It takes approximately 0.7 eV to lift an electron across the band gap of ZnSnAs2. Consider ZnSnSb2, which has a band gap of 0.4 eV.